Experimental results

composition, source, thermal conductivity [W/(m K)]
(Al0.5Ga0.5)0.525In0.475P (298 K), experimental, 6
"Al2O3 (ceramic, substrate ceramic, density 3.61 g/cm3)", experimental, 25
"(SnS)1.2(Cu0.02Ti0.98S2)2 (polycrystal, misfit-layered, lattice part, textured polycrystal, in the basal plane, 720 K)", experimental, 0.56
"InSb (F-43m, sphalerite, 300 K)", experimental, 16
"Co0.8Ni0.2Sb3 (Im-3, polycrystal, skutterudite, approximate, ball-milled and hot-pressed, fully dense without pores, 300 K)", experimental, 4.1
Si, experimental, 168
"Si3N4 (ceramic, commercial grade RN 175, nil porosity, 323 K)", experimental, 30
"Zn (hcp, 293 K)", experimental, 117
"Al2O3 (ceramic, approximate typical value, 298 K)", experimental, 30
Au (1000 K), experimental, 270
"SiC (F-43m, polycrystal, 3C, CVD, 298 K)", experimental, 250
"Ge (Fd-3m, 1000 K)", experimental, 17.4